Laboratory data

| composition | defect level above the valence band [eV], lab-measured |
|---|---|
| GaAs (double donor, D++/D+ transition, plastically deformed crystal, for As antisite (As on Ga site)) | 0.52 |
| GaAs (hole trap, thermal activation energy, Fe-doped substrate, for Fe) | 0.52 |
| CdTe (acceptor, Cl on Te site, Cl-doped, for Cd vacancy-Cl complex (A center)) | 0.12 |
| Si (level H150, hydrogenated p-type, for Pt-H complex) | 0.3 |
| ZnSe (single donor (0/+), for Fe) | 1.25 |
| Ge (for Hg) | 0.09 |
| GaP (A-centre, optical threshold energy, hole emission to valence band, for Cu) | 0.5 |
| Si (donor, for Ti) | 0.3 |
| GaAs (F-43m, acceptor, for Ge) | 0.04 |
| Ge (acceptor, for Pt) | 0.55 |
| GaN (P63mc, wurtzite, acceptor, Ga site, for Zn) | 0.4 |
| GaAs (EL2, upper of two levels, for As antisite, 8 K) | 0.75 |